Reported measurements

composition & method & melting point [K] \\
\hline
H2 (solid, triple point) & experiment & 13.95 \\
RbCl (Fm-3m, NaCl structure) & experiment & 990 \\
Au (freezing point, IPTS-68 scale) & experiment & 1337.6 \\
HfC & experiment & 4217 \\
Ru & experiment & 2610 \\
Zr3Si2 (P4/mbm, D5a) & experiment & 2488 \\
Ni3P & experiment & 1243 \\
GeTe (Fm-3m, β (NaCl type), congruent) & experiment & 997 \\
K & experiment & 336.4 \\
Tl (Solid II) & experiment & 577 \\
COSe (freezing point) & experiment & 151 \\
InSb (zincblende) & experiment & 808 \\
NaNO2 & experiment & 554 \\
CaZrO3 & experiment & 2613 \\
NiI2 & experiment & 1053 \\
ThB4 (tetragonal) & experiment & 2755 \\
Tc & experiment & 2410 \\
Y2O3 (β) & experiment & 2693 \\
Te (hexagonal, A8) & experiment & 722.7 \\
Na2B6O10 (incongruent) & experiment & 1039 \\
Fe76.3Al23.7 (DO3, B2, A2) & experiment & 1770 \\
Yb & experiment & 1097 \\
Be3N2 & experiment & 2470 \\
UN & experiment & 3143 \\
BaCa2Si3O9 (incongruent) & experiment & 1595 \\
Nb (bcc) & experiment & 2793 \\
K2CrO4 & experiment & 1245 \\
CsCl & experiment & 918.15 \\
HgTe (under its own vapour pressure, 12.5 atm) & experiment & 943 \\
YbCd2 (P63/mmc, C14 Laves) & experiment & 976 \\
CuInTe2 & experiment & 1053 \\
Al2Se3 (α) & experiment & 1253 \\